Measured properties

- CeS1.46 (I-43d, Th3P4 type, for Ce, 60 to 300 K): effective paramagnetic moment (measured) 2.52 μB
- K2TcI6 (for Tc): effective paramagnetic moment (measured) 4.14 μB
- (NH4)2Fe(SO4)2(H2O)6 (high spin, for Fe, 300 K): effective paramagnetic moment (measured) 5.47 μB
- MnO (Fm-3m, for Mn): effective paramagnetic moment (measured) 5.97 μB